Reported measurements

CdSe (hexagonal, point group 6mm) | experimental | elastic constant C12 45.2 GPa
GaN (P63mc, wurtzite, 300 K) | experimental | elastic constant C12 141 GPa
Cd0.52Zn0.48Te (F-43m, zincblende) | experimental | elastic constant C12 38 GPa
Zn (hexagonal, 295 K) | experimental | elastic constant C12 36.4 GPa
CaAl2Si2O8 (anorthite, treated as monoclinic, 298 K) | experimental | elastic constant C12 66 GPa
CuZn (bcc, ordered) | experimental | elastic constant C12 109.7 GPa
MgO (periclase, 293 K) | experimental | elastic constant C12 99.1 GPa
KCl (Fm-3m, NaCl structure, adiabatic, 298 K) | experimental | elastic constant C12 7 GPa